Laboratory data

Experiment gives KBrO4 (298 K) a formation enthalpy of -287.61 kJ/mol.